Reported measurements

| composition | pressure derivative of the bulk modulus, experimental |
|---|---|
| Re | 5.4 |
| S | 6.5 |
| NaCl (isothermal, 773 K) | 4.66 |
| CuMoO4 (P-1, powder, α, third-order Birch-Murnaghan fit) | 5.1 |
| RbI (Fm-3m, rock salt, isothermal, 298 K) | 5.45 |
| Fe2O3 | 4.5 |
| KMgF3 (perovskite, adiabatic) | 5.01 |
| Mg0.83Fe0.17O (polycrystal, adiabatic) | 4.17 |
| Ca3Al2(O4H4)3 (powder, katoite (hydrogrossular)) | 4.1 |
| Si (Fd-3m, powder, Si136 clathrate, guest-free, third-order Birch-Murnaghan fit, 298 K) | 5.2 |
| C60 (sc, 152 K) | 17.9 |
| Y | 2.2 |
| BaWO4 | 3.5 |
| Ar (Fm-3m, fcc, isothermal, 65 K) | 8 |
| MgF2 (P42/mnm, rutile) | 5.06 |
| LiI (isothermal) | 4.3 |
| GaSb (6-coordinate, high-pressure phase) | 7.7 |
| BN (3-coordinate) | 5.6 |
| TeO2 (powder, paratellurite) | 5.8 |
| Au (isothermal, 298 K) | 6.52 |
| NaF (6-coordinate) | 4.9 |
| CdF2 (Fm-3m, fluorite, isothermal modulus, 295 K) | 6.18 |
| MgO | 4.27 |
| CaCO3 (R-3c, calcite, isothermal modulus) | 4.83 |
| NaCl (295 K) | 5.273 |
| Ho2O3 (C-type cubic) | 4.8 |
| SiO2 (α-quartz, adiabatic, Hill average from single-crystal elastic constants, 298 K) | 6.42 |
| Al2O3 (R-3c, corundum, adiabatic) | 4.3 |
| Mg2SiO4 (polycrystal, wadsleyite, adiabatic, 298 K) | 4.2 |
| FeSi2 | 3.2 |
| ZnCl2 (low-pressure phase) | 8 |
| BN (4-coordinate) | 4.5 |